- Fe (from single-crystal elastic constants, 300 K): bulk modulus (experimental) 168 GPa